Reported measurements

- TiO2 (P42/mnm, rutile, surface enthalpy, from nanocrystalline samples): mean surface energy (lab-measured) 2.2 J/m²
- Zn (P63/mmc, hcp): mean surface energy (lab-measured) 0.8 J/m²
- Cu (1198 K): mean surface energy (lab-measured) 1.78 J/m²
- Au (1300 K): mean surface energy (lab-measured) 1.41 J/m²